| formula | heat capacity [J/(mol K)], lab-measured |
|---|---|
| Mg (hcp, 293 K) | 25 |
| C (Fd-3m, film, diamond, CVD polycrystalline, typical value, 298 K) | 6.6 |